Experimental results

ErP (Fm-3m, NaCl type, for Er) by measurement -> effective paramagnetic moment 9.3 μB
KO2 (II, per O2- ion, Curie-Weiss fit, for O) by measurement -> effective paramagnetic moment 2 μB
YNi3 (for Ni) by measurement -> effective paramagnetic moment 0.7 μB
Tl2NiF4 (room-temperature effective moment, reduced by strong antiferromagnetic interaction, for Ni, 298 K) by measurement -> effective paramagnetic moment 2 μB
Dy2NiGe3 (polycrystal, AlB2-derived hexagonal, fit above 100 K, for Dy) by measurement -> effective paramagnetic moment 11 μB
YNi4B (for Ni) by measurement -> effective paramagnetic moment 0.1 μB
MnSO4(H2O)1 (szmikite, for Mn) by measurement -> effective paramagnetic moment 5.7 μB
TbNiSn (Pnma, for Tb) by measurement -> effective paramagnetic moment 9.7 μB
CrBr2(H2O)6 (for Cr, 295 K) by measurement -> effective paramagnetic moment 4.9 μB
RbNiBr3 (from Curie-Weiss law, for Ni) by measurement -> effective paramagnetic moment 3.5 μB
Fe (from paramagnetic Curie constant, for Fe) by measurement -> effective paramagnetic moment 3.1 μB
GdP (above 15 K, for Gd) by measurement -> effective paramagnetic moment 7.7 μB
V2O3 (metallic state, below 400 K, Curie-Weiss fit with constant term, for V, in the basal plane) by measurement -> effective paramagnetic moment 2.4 μB
CoCl2 (CdCl2 type, for Co) by measurement -> effective paramagnetic moment 5.6 μB
Cs3CoBr5 (for Co) by measurement -> effective paramagnetic moment 4.6 μB
NpAl2 (Fd-3m, cubic Laves phase (MgCu2 type), Curie-Weiss fit, for Np) by measurement -> effective paramagnetic moment 2.3 μB